Values from experiment

Q: What refractive index has been measured for Zr (at 633 nm, in the basal plane)?
A: 2.2.

Task: give the experimental result for MgCO3(H2O)3 (at 589 nm, nesquehonite, single rounded value).
Answer: refractive index 1.5

Task: give the experimental result for Na2H2P2O7(H2O)6 (at 671 nm, least principal value).
Answer: refractive index 1.5

Q: What refractive index has been measured for KF (at 2000 nm, cubic, 298 K)?
A: 1.4.

Q: What refractive index has been measured for SiO2 (amorphous)?
A: 1.5.

Q: What refractive index has been measured for Li3N (at 589 nm)?
A: 2.1.

Q: What refractive index has been measured for CaSO4 (at 589 nm, soluble anhydrite, in the basal plane)?
A: 1.5.

Q: What refractive index has been measured for Bi2O3 (at 589 nm, cubic)?
A: 2.4.

Q: What refractive index has been measured for (NH4)2Co(SO4)2(H2O)6 (at 589 nm, middle principal value)?
A: 1.5.

Task: give the experimental result for BaClF (at 589 nm, tetragonal).
Answer: refractive index 1.6

Q: What refractive index has been measured for BaB2O4 (at 533 nm, α, in the basal plane)?
A: 1.7.

Q: What refractive index has been measured for LiF (typical value)?
A: 1.4.

Task: give the experimental result for Pt(NH3)2(SCN)2 (isomer with NH3 trans to NH3, middle principal value).
Answer: refractive index 1.7

Task: give the experimental result for LaF3 (at 589 nm, middle principal value).
Answer: refractive index 1.6

Task: give the experimental result for MgAl2O4 (Fd-3m, at 589 nm, spinel, synthetic, Verneuil-grown).
Answer: refractive index 1.7

Task: give the experimental result for K5Bi(MoO4)4 (R-3m, approximate, about 10% Nd-doped, in the basal plane, 300 K).
Answer: refractive index 1.8